Experimental results

| formula | electron mobility [cm²/(V s)], experimental |
|---|---|
| InP (F-43m, zincblende, approximate) | 5400 |
| AlAs (highest experimental value, Hall, 300 K) | 280 |
| S (orthorhombic, thermally activated hopping, drift, 298 K) | 0.0006 |
| CeB6 (ceramic, hot-pressed, zero porosity, single-band model, Hall, 298 K) | 14.2 |
| InN (P63mc, wurtzite, 300 K) | 3600 |
| ZnO (film, 7.5e+20 carriers per cm³, heavily Ga-doped (GZO), RF sputtered on quartz) | 8.7 |
| InP (3.5e+15 carriers per cm³, undoped n-type, compounded in PBN crucible, Hall, 77 K) | 19700 |
| InP (F-43m, polycrystal, 1e+17 carriers per cm³, sphalerite, n-type, Hall, 298 K) | 3000 |
| GaAs (film, 1e+14 carriers per cm³, n-type, Si-doped, MBE, 6 micron thick, Hall, 77 K) | 126000 |
| InAs (impurity concentration 2.3e16 per cm3) | 24000 |
| Au (from Hall constant and resistivity, Hall) | 36 |
| ZnS (low carrier density, Hall, 300 K) | 165 |
| GaAs (intrinsic, nominal value, 298 K) | 8500 |
| GaAs (impurity concentration 1e16 cm-3, 300 K) | 6000 |
| Sn (gray tin) | 3000 |
| Si (n-type, doping 1e17 per cm3) | 700 |
| SiC (F-43m, film, 7.6e+15 carriers per cm³, 3C, n-type, N-doped epilayer, Hall) | 592 |
| GaAs (film, 2.8e+16 carriers per cm³, n-type, Ge-doped, partly compensated, MBE at 575 C, Hall, 300 K) | 4280 |
| SnO2 (film, 1.6e+21 carriers per cm³, F-doped, degenerate, spray-deposited) | 21 |
| Si (film, 1e+16 carriers per cm³, n-type, 0.5 um (100) film on (1-102) sapphire, Hall) | 430 |
| Ga0.47In0.53As (doping 1e16 cm-3, 300 K) | 10000 |
| Ga2O3 (C2/m, film, β, unintentionally doped MOVPE homoepitaxial layer, highest reported, 298 K) | 184 |
| GaN (298 K) | 800 |
| AlP (F-43m, zincblende, low resistivity, 298 K) | 80 |